According to lab measurements, In2O3 (film, doped with 0.5 at% Eu (Eu/In), direct transition, Tauc plot) has an optical gap of 4.17 eV.